Reported measurements

Cu(NH3)6Br2 (tetragonal, four short bonds of elongated octahedron, for Cu-N) by measurement -> bond length 2.1 Å
Fe2La2S5 (Cmc21, mean, octahedral Fe site, for Fe-S) by measurement -> bond length 2.59 Å
CsBr (Pm-3m, CsCl type, for Cs-Br) by measurement -> bond length 3.71 Å
YRu4B4 (I41/acd, LuRu4B4 type, shortest metal-metal distance, for Ru-Ru) by measurement -> bond length 2.71 Å
Co2SiO4 (Pnma, olivine, mean over both octahedral metal sites, for Co-O, 297 K) by measurement -> bond length 2.134 Å
TaS3 (P21/m, monoclinic, Ta I-S(6), cap, for Ta-S) by measurement -> bond length 2.566 Å
ZnS (wurtzite, for Zn-S) by measurement -> bond length 2.34 Å
Cr2O3 (for Cr-O) by measurement -> bond length 1.99 Å
MnF3 (long bond of three distinct Mn-F distances, for Mn-F) by measurement -> bond length 2.1 Å
Mg3Al2Si3O12 (Ia-3d, garnet, mean over the polyhedron, for Al-O) by measurement -> bond length 1.89 Å
Zr80Pt20 (icosahedral quasicrystal, for Zr-Pt) by measurement -> bond length 2.91 Å
HfO2 (monoclinic, bond IId of HfO7 polyhedron, for Hf-O) by measurement -> bond length 2.254 Å
LiNbO3 (R3c, ferroelectric, shorter of two Li-O bond lengths, for Li-O) by measurement -> bond length 2.052 Å
BN (tetrahedral, for B-N) by measurement -> bond length 1.57 Å
KSnF3 (average of three bonds, for Sn-F) by measurement -> bond length 2.11 Å
NaCrS2 (for Na-S) by measurement -> bond length 2.82 Å
Al(OH)3 (gibbsite, mean over the six bonds of site Al2, for Al-O) by measurement -> bond length 1.905 Å
Tl2Ba2CuO6 (between adjacent Tl-O sheets, average structure, for Tl-O) by measurement -> bond length 2 Å
Bi3Mn4O12(NO3) (P3, powder, Bi(2)-O(2), short bonds, for Bi-O) by measurement -> bond length 2.18 Å
Mn3GaC (polycrystal, cubic antiperovskite, for Mn-Ga, 300 K) by measurement -> bond length 2.72 Å
Se (P3121, α (trigonal, Se-I), within the chain, for Se-Se) by measurement -> bond length 2.37 Å
PbLu3Nb6Cl15O6 (mean, inner Cl ligand, for Nb-Cl) by measurement -> bond length 2.517 Å
LaOBr (P4/nmm, PbFCl type, four halogens in same layer, for La-Br) by measurement -> bond length 3.28 Å
Sc7Cl12 (average M-M distance within the M6 cluster, for Sc-Sc) by measurement -> bond length 3.219 Å
Ca3Al2Si3O12 (Ia-3d, garnet, X site, longer of two sets of four, for Ca-O) by measurement -> bond length 2.49 Å
Ca3Al2Si3O12 (Ia-3d, grossular garnet, shorter of two Ca-O distances, for Ca-O, 298 K) by measurement -> bond length 2.319 Å
PdP2 (PdP2 type, mC12, longer of two P-P bonds, for P-P) by measurement -> bond length 2.22 Å
K3Cr(O2)4 (shorter of two Cr-O distances, refinement R = 8.5%, for Cr-O) by measurement -> bond length 1.874 Å
NH4LiSO4 (Pna21, II, shortest of four, uncorrected for thermal motion, for S-O, 298 K) by measurement -> bond length 1.45 Å
ZnO (tetrahedrally coordinated structure, for Zn-O) by measurement -> bond length 1.98 Å
Co (A3, for Co-Co, 293 K) by measurement -> bond length 2.4967 Å
RuO2 (Pa-3, cubic Pa-3, for Ru-O) by measurement -> bond length 1.99 Å